In the laboratory, Ag (fcc) shows a resistivity of 1.63 μΩ cm.